According to lab measurements, Ba2MnTeO6 (cubic ordered perovskite) has a unit cell of a = 8.19 Å.
According to lab measurements, SiO2 (high cristobalite, 1573 K) has a unit cell of a = 7.147 Å.